Measured properties

Q: What resistivity has been measured for Mo (average value for heating conductor, 973 K)?
A: 23 μΩ cm.

Q: What resistivity has been measured for Na (derived from measured liquid resistivity and measured resistance ratio, 273 K)?
A: 4.34 μΩ cm.

Task: give the experimental result for TiC (polycrystal, 296 K).
Answer: resistivity 90 μΩ cm

Task: give the experimental result for Cu0.5275Pd0.4725 (300 K).
Answer: resistivity 35.57 μΩ cm

Task: give the experimental result for TaBe12 (tetragonal).
Answer: resistivity 43.5 μΩ cm

Q: What resistivity has been measured for Ag (conductivity, phonon-limited (ideal) part, 300 K)?
A: 1.61 μΩ cm.

Task: give the experimental result for CeB6 (Pm-3m, CaB6 type).
Answer: resistivity 29.4 μΩ cm

Task: give the experimental result for Sn (at 0.91 of melting temperature).
Answer: resistivity 21 μΩ cm